MgCl2(H2O)6 (monoclinic, 298 K) was studied experimentally, and its density equals 1569 kg/m³.
Cu (273 K) was studied experimentally, and its density equals 8938 kg/m³.
Ca2SiO4 (β) was studied experimentally, and its density equals 3326 kg/m³.
As measured, SiO2 (amorphous) is found to have a density of 2240 kg/m³.
Ce0.8Gd0.2O1.9 (theoretical density from lattice constants, 298 K) was studied experimentally, and its density equals 7227 kg/m³.
As measured, Li (β, bcc) is found to have a density of 533 kg/m³.
Ar (solid) was studied experimentally, and its density equals 1636 kg/m³.
Cu (average for cast and rolled metal, 298 K) was studied experimentally, and its density equals 8906 kg/m³.
Ta5Si3 (P63/mcm, hexagonal) was studied experimentally, and its density equals 13060 kg/m³.
As measured, ZnBr2 (298 K) is found to have a density of 4201 kg/m³.
Si (293 K) was studied experimentally, and its density equals 2323 kg/m³.
As measured, In (293 K) is found to have a density of 7308 kg/m³.
As measured, Si3N4 (β) is found to have a density of 3170 kg/m³.
As measured, Ge (600 K) is found to have a density of 5310 kg/m³.
N2 (solid, 20 K) was studied experimentally, and its density equals 1027 kg/m³.
As measured, Cu (polycrystal, commercially pure, deoxidised) is found to have a density of 8900 kg/m³.